Experiments find that CeAl3 (P63/mmc, hexagonal, Mg3Cd type) has a unit cell of a = 6.541 Å, c = 4.61 Å. Experiment gives Y (Im-3m, β, bcc, high-temperature phase, stable above 1763 K) a unit cell of a = 4.11 Å. Experiments find that Sr3PbO (Pm-3m, antiperovskite) has a unit cell of a = 5.15 Å. Experiments find that Fe2NiO4 (spinel) has a unit cell of a = 8.357 Å. Experiments find that CaPt(CN)4(H2O)5 has a unit cell of a = 17.36 Å, b = 19.3 Å, c = 6.72 Å. Experiments find that Pb6Bi2S8.53Se0.44 (selenium heyrovskyite, orthorhombic) has a unit cell of a = 13.734 Å, b = 31.28 Å, c = 4.135 Å. Experiments find that CaYb2O4 (CaFe2O4 type, Pnma setting) has a unit cell of a = 9.74 Å, b = 3.316 Å, c = 11.594 Å. Experiment gives BaO (Fm-3m, NaCl type) a unit cell of a = 5.542 Å. Experiment gives Ce0.8Gd0.2O1.9 (powder, cubic, nanopowder, oxygen content from charge balance) a unit cell of a = 5.424 Å. Experiment gives C40MgCl2 (stage 3 graphite intercalation compound, c-axis identity period (layer repeat)) a unit cell of c = 16.26 Å. Experiments find that BP (F-43m, zincblende, 298 K) has a unit cell of a = 4.54 Å. Experiment gives ZrOs2 (P63/mmc, C14) a unit cell of a = 5.18 Å, c = 8.51 Å. Experiments find that Ca(BH4)2 (P42/m, β, 433 K) has a unit cell of a = 6.951 Å, c = 4.369 Å. Experiments find that Mo2B (tetragonal) has a unit cell of a = 5.54 Å, c = 4.74 Å. Experiment gives La1.95Ba0.05CuO3.976 (powder, orthorhombic distorted K2NiF4 type, quenched from 1100 C in air) a unit cell of a = 5.361 Å, b = 5.38 Å, c = 13.201 Å. Experiments find that Al3FeSi2 (I4/mcm, tetragonal, Ga5Pd type) has a unit cell of a = 6.07 Å, c = 9.5 Å. Experiment gives NaCa2Al5Si13O36(H2O)16 (stilbite, F2/m setting) a unit cell of a = 13.6 Å, b = 18.2 Å, c = 17.8 Å. Experiment gives Dy6Co7Ga21 (Ho6Co7Ga21 type) a unit cell of a = 16.71 Å, c = 4.144 Å. Experiments find that NaBr (calculated from density assuming 4 formula units per cubic cell, Avogadro number 6.2e23) has a unit cell of a = 5.98 Å. Experiment gives FeNb2O6 (powder, niobite type) a unit cell of a = 14.266 Å, b = 5.733 Å, c = 5.05 Å. Experiments find that Ca2FeMn4Zn2Si2O10(OH)8 (franklinfurnaceite) has a unit cell of a = 5.483 Å, b = 9.39 Å, c = 14.51 Å. Experiments find that PrAu1.2Ga2.8 (I4/mmm, Al4Ba type) has a unit cell of a = 4.313 Å, c = 10.699 Å. Experiment gives Si (polycrystal, cubic, phase in warm-pressed Si-Pb(-Bi) compact) a unit cell of a = 5.43 Å. Experiments find that Na3Zr2Si2PO12 (NASICON, monoclinic) has a unit cell of a = 15.616 Å, b = 9.03 Å, c = 9.211 Å. Experiments find that PbZr0.4Ti0.6O3 (film, tetragonal, thicker epitaxial films on SrTiO3 (100), in-plane, derived from measured spacings) has a unit cell of a = 4.054 Å. Experiments find that SrNb8O14 has a unit cell of a = 9.257 Å, b = 10.301 Å, c = 5.954 Å. Experiment gives CuPbTeO5 (monoclinic) a unit cell of a = 12.268 Å, b = 6.392 Å, c = 11.288 Å. Experiments find that B (Pn-3n, cubic, possibly impurity-stabilised phase) has a unit cell of a = 23.472 Å. Experiment gives In(In0.5Al0.5)O3(ZnO)13 (monoclinic, subcell of modulated structure, gamma = 87 deg) a unit cell of a = 5.7 Å, b = 40 Å, c = 3.3 Å. Experiment gives Pb2Te3O8 (orthorhombic, axis setting with a = 1883, c = 1937 pm) a unit cell of b = 7.14 Å. Experiments find that Yb0.13In0.02Co3FeSb12 (Im-3, powder, filled skutterudite) has a unit cell of a = 9.066 Å. Experiment gives GaN (F-43m, zincblende) a unit cell of a = 4.51 Å.